Laboratory data

[lab-measured] P4S3 (A, 298 K): standard entropy = 49 cal/(mol K)
[lab-measured] KF: standard entropy = 16 cal/(mol K)
[lab-measured] CsBr (Pm-3m, CsCl type, 298 K): standard entropy = 27 cal/(mol K)
[lab-measured] Ca2Al4Si8O24(H2O)7 (leonhardite, 298 K): standard entropy = 220 cal/(mol K)